Experimental results

| formula | activation energy of diffusion [eV], measured |
|---|---|
| GaSb (for Sn, 773 to 923 K) | 1.1 |
| Ge (low dopant concentration, for Sb) | 2.42 |
| V (Im-3m, bcc, from Snoek relaxation time, dilute interstitial solute, for N) | 1.57 |
| BaO (for Ba, 1473 to 1673 K) | 4 |